- PtF4 (powder, monoclinic, unique axis c, gamma 92.02 deg): unit cell (measured) a = 6.68 Å, b = 6.68 Å, c = 5.71 Å
- Ga2GeO5: unit cell (measured) a = 8.11 Å, b = 8.27 Å, c = 5.8 Å
- K2PdO2: unit cell (measured) a = 8.523 Å, b = 6.089 Å, c = 3.119 Å
- Am2C3 (I-43d, powder, D5c): unit cell (measured) a = 8.276 Å
- SrSe: unit cell (measured) a = 6.23 Å
- MnS2 (cubic): unit cell (measured) a = 6.1 Å
- Co2Lu (Fd-3m, C15 Cu2Mg type): unit cell (measured) a = 7.123 Å
- SnMgCu (CaF2 type): unit cell (measured) a = 6.26 Å
- Al3Li (Pm-3m, δ' (L1_2), precipitate in Al-Li alloys): unit cell (measured) a = 4.01 Å
- K0.5Na0.5NbO3 (ceramic, monoclinic perovskite, monoclinic perovskite subcell): unit cell (measured) a = 3.997 Å, b = 3.938 Å
- Li (Fm-3m, γ (fcc), cold worked, below -201 °C): unit cell (measured) a = 4.388 Å
- Cu2CdSiS4 (orthorhombic, low-temperature modification): unit cell (measured) a = 7.598 Å
- Bi2SrNaNb2TaO12 (I4/mmm): unit cell (measured) a = 3.896 Å, c = 32.839 Å
- (NO)5(Bi(NO3)4)4(NO3)(HNO3): unit cell (measured) a = 13.035 Å, b = 25.766 Å, c = 25.971 Å
- NbN0.75 (tetragonally distorted NaCl type, 42.9 at. % N, pseudo-cubic face-centred cell): unit cell (measured) a = 4.386 Å, c = 4.312 Å
- CuAl2Pb(SO4)2(OH)6 (osarizawaite, hexagonal setting): unit cell (measured) a = 7.05 Å
- Fe (Fm-3m, γ, fcc, high-temperature phase, stable 900-1400 C): unit cell (measured) a = 3.64 Å
- KY(WO4)2 (monoclinic, C2/c setting): unit cell (measured) a = 10.64 Å, b = 10.35 Å, c = 7.54 Å
- Y6MnGe2S14 (hexagonal): unit cell (measured) c = 5.748 Å
- MnWO4 (powder, NiWO4 type): unit cell (measured) a = 4.833 Å
- B (rhombohedral, 12 B atoms per rhombohedral cell): unit cell (measured) a = 4.908 Å, c = 12.567 Å
- LiB(OH)4 (axes permuted versus other Pbca cell, 120 K): unit cell (measured) a = 7.936 Å, b = 8.522 Å, c = 9.176 Å
- YbB6 (Pm-3m, CaB6 type): unit cell (measured) a = 4.147 Å
- Nb0.9011H0.0989 (α-bcc, cooled from 800 C): unit cell (measured) a = 3.327 Å